Reported measurements

compound, source, Curie temperature [°C]
Fe80P16B1C3 (amorphous), measured, 292
"Zn0.15Fe2.85O4 (Fd-3m, powder, spinel, fine-grained, crystallites about 60 nm)", measured, 527
"Fe75Al12Ge13 (Fm-3m, D0_3)", measured, 487
Fe2.4Ti0.6O4 (titanomagnetite TM60), measured, 150
Ni50.0Mn29.0Ga21.0, measured, 99
"MgFe2O4 (Fd-3m, spinel, quenched from 850 C)", measured, 325
NiFeAlO4 (slowly cooled from 1400 C), measured, 171
"Fe7S8 (4C pyrrhotite, monoclinic, natural pyrrhotite in schist, slightly iron-poor)", measured, 325
MnSb (pyrrhotite type), measured, 314
"NiFe2O4 (Fd-3m, spinel)", measured, 575
"Li0.37Zn0.2Ni0.06Fe2.37O4 (ceramic, spinel)", measured, 571
"Co0.67Gd0.33 (cubic, approximate)", measured, 160
Fe0.361Ni0.639, measured, 612
Co, measured, 1125
"NdFe10Si2 (I4/mmm, ThMn12 type)", measured, 301
GdFe5 (hexagonal), measured, 182
Ni, measured, 354.4
BaZn1.5Fe16.5O27 (W-type hexaferrite), measured, 450
MnAs (shows thermal hysteresis), measured, 45
NiFe2O4 (inverse spinel), measured, 585
"Fe2O3 (γ, maghemite, approximate)", measured, 600
"Fe (α, bcc)", measured, 766
"BaFe12O19 (ceramic, sintered hexagonal ferrite magnet)", measured, 450
"ZnFe2O4 (rapidly quenched, otherwise nonmagnetic)", measured, 60